By experiment, one obtains for Ba4.8Sm8.8Ti18O54 (ceramic, microwave frequency) a static permittivity of 83.49.
Measurements on HfO2 (film, cubic, approximate, Si/TaN-capped and rapid thermal annealed, from EOT versus thickness) yield a static permittivity of 50.
Measurements on Al2O3 (ceramic, microwave substrate, 99.5% alumina) yield a static permittivity of 9.9.
Measurements on BaSO4 (orthorhombic, along a) yield a static permittivity of 7.6.
Measurements on Sr3CaTa2O9 (ceramic, at 7 GHz) yield a static permittivity of 22.
By experiment, one obtains for Ca4.35Mg0.65Nb2TiO12 (ceramic, microwave frequency (about 4 GHz)) a static permittivity of 41.
By experiment, one obtains for EuBa2HfO5.5 (Fm-3m, at 1 MHz) a static permittivity of 21.
Measurements on BaTiO3 (film, MOCVD film on Pt/MgO, random orientation) yield a static permittivity of 1040.
Measurements on PbMg0.29Nb0.58Ti0.13O3 (poled along <111>, along [111], 298 K) yield a static permittivity of 3107.
By experiment, one obtains for BaTiO3 (ceramic, at 1 kHz, fine-grained) a static permittivity of 5000.
By experiment, one obtains for Pb(Ti0.46Zr0.54)O3 (ceramic, perovskite, rhombohedral, free (constant stress), poled, along perpendicular to poling) a static permittivity of 990.
Measurements on Pb0.85Ca0.07Sr0.08Ti0.92Fe0.08O3 (ceramic, poled at 6 kV/mm, constant stress, along poling axis, along c) yield a static permittivity of 185.
By experiment, one obtains for LiIO3 (clamped, in the basal plane) a static permittivity of 8.
Measurements on SiO2 (at 30 MHz, along c, 290 to 295 K) yield a static permittivity of 4.27.
Measurements on Pb(Zr0.49Ti0.51)0.94Mn0.021Sb0.016Dy0.010W0.013O3 (P4mm, ceramic, tetragonal perovskite, at 1 kHz, ceramic of density 6.81 g/cm3, 298 K) yield a static permittivity of 848.
By experiment, one obtains for PbYb0.25Nb0.25Ti0.5O3 (film, epitaxial film, out-of-plane, along [111]) a static permittivity of 1300.